Measured properties

[experimental] RbNiCl3: magnetic order = antiferromagnetic